BaGa2SiS6 is a wide-gap material whose bandgap is approximately 3.75 eV. The conduction band of Tl3AsS4 lies about 1.8 eV above its valence band. For TlBiS2, $E_g$ = 0.4 eV. The valence and conduction bands of PtS2 are separated by 0.95 eV.